Table 3. Gap of some solids
Material	$E_g$ (eV)
BiOIO3	3.2
bismuth thiochloride (BiSCl)	1.89